Values from experiment

CsF (298 K) was studied experimentally, and its heat capacity equals 50.7 J/(mol K).
As measured, CaUO4 (R-3m, rhombohedral, 298.15 K) is found to have a heat capacity of 123.8 J/(mol K).
Cr (Im-3m, bcc, 293 K) was studied experimentally, and its heat capacity equals 23.3 J/(mol K).
CaCl2 was studied experimentally, and its heat capacity equals 76.26 J/(mol K).
Ni (standard conditions) was studied experimentally, and its heat capacity equals 26 J/(mol K).
As measured, NaCl (298 K) is found to have a heat capacity of 49.92 J/(mol K).
TiO (298 K) was studied experimentally, and its heat capacity equals 40 J/(mol K).
Hf (hexagonal, 298 K) was studied experimentally, and its heat capacity equals 25.69 J/(mol K).
Co (mean over 15 to 100 C, 288 to 373 K) was studied experimentally, and its heat capacity equals 25.41 J/(mol K).
BaSO4 (298 K) was studied experimentally, and its heat capacity equals 101.75 J/(mol K).
B2O3 (298 K) was studied experimentally, and its heat capacity equals 62.3 J/(mol K).
As measured, Se (crystalline, 298.15 K) is found to have a heat capacity of 24.77 J/(mol K).
As measured, Eu (Im-3m, bcc) is found to have a heat capacity of 27.6 J/(mol K).
GaI3 (298 K) was studied experimentally, and its heat capacity equals 100 J/(mol K).
Sb2S3 (298 K) was studied experimentally, and its heat capacity equals 123.2 J/(mol K).
As measured, LiI(H2O)3 (298 K) is found to have a heat capacity of 180.7 J/(mol K).